In the laboratory, CaMgSi2O6 (diopside, 298 K) shows a formation enthalpy of -3200 kJ/mol. In the laboratory, AlF3 shows a formation enthalpy of -1500 kJ/mol.